Measurements on SrIrO3 (powder, 6H) yield a monoclinic angle β of 93.202 °.